formula, source, optical gap [eV]
"Sb0.1Se0.9 (amorphous, film, Tauc gap, optical absorption, 298 K)", lab-measured, 1.85